KGaGeSe4 (E_g = 2.32 eV) is a semiconductor. What is the forbidden gap of gadolinium disilicide? It has none, as it is a metal.